Laboratory data

Task: give the experimental result for KH2PO4 (green light, in the basal plane).
Answer: refractive index 1.5

Q: What refractive index has been measured for NaCaAlF6(H2O) (P21/c, at 589 nm, thomsenolite, least principal value)?
A: 1.4.

Q: What refractive index has been measured for TiO2 (P42/mnm, at 1014 nm, rutile, in the basal plane)?
A: 2.5.

Task: give the experimental result for KH2PO4 (at 529.1 nm, in the basal plane).
Answer: refractive index 1.5